Reported measurements

Researchers measured Sb2O5 (298 K) and found that its heat capacity is 118 J/(mol K).
When CaTiO3 (α, 298 K) is measured, the heat capacity is 97.65 J/(mol K).